Laboratory data

Si (some tabulated values extrapolated from lower temperatures, for Sb, 1473 K) | measured | diffusion coefficient 3e-13 cm²/s
PbSe (film, epitaxial film, atomic hydrogen, for H, 344 K) | measured | diffusion coefficient 4.5e-13 cm²/s